Laboratory data

- FeS2 (Pnnm, marcasite, specific gravity of mineral): density (experimental) 4.92 g/cm³